Experimental results

## SiC (0.1 kgf load)
Lab-measured results
Knoop hardness: 3270 kgf/mm²

## CaSO4(H2O)2 (gypsum)
Lab-measured results
Knoop hardness: 61 kgf/mm²

## CaSO4(H2O)2 (gypsum, typical value)
Lab-measured results
Knoop hardness: 40 kgf/mm²

## Ge (1023 K)
Lab-measured results
Knoop hardness: 80 kgf/mm²

## PbSe (Fm-3m, rock salt)
Lab-measured results
Knoop hardness: 72 kgf/mm²

## Sc2O3 (ceramic, transparent)
Lab-measured results
Knoop hardness: 910 kgf/mm²

## Al2O3 (ceramic, 100 g load)
Lab-measured results
Knoop hardness: 2000 kgf/mm²

## TiN (ceramic, 100 g load, 298 K)
Lab-measured results
Knoop hardness: 1770 kgf/mm²

## Ni (10 g load, mechanically polished)
Lab-measured results
Knoop hardness: 125 kgf/mm²

## Al2O3 (R-3c, sapphire, 100 g load)
Lab-measured results
Knoop hardness: 2013 kgf/mm²

## SiO2 (quartz)
Lab-measured results
Knoop hardness: 840 kgf/mm²

## CdS (25 g load, parallel direction)
Lab-measured results
Knoop hardness: 122 kgf/mm²

## CdTe (ceramic, hot pressed)
Lab-measured results
Knoop hardness: 45 kgf/mm²

## C (diamond, 100 g load, orientation-dependent)
Lab-measured results
Knoop hardness: 8800 kgf/mm²

## KCl (5 g load, grown from aqueous solution at 1 g, 298 K)
Lab-measured results
Knoop hardness: 17.5 kgf/mm²

## SiC (100 g load, green SiC)
Lab-measured results
Knoop hardness: 2745 kgf/mm²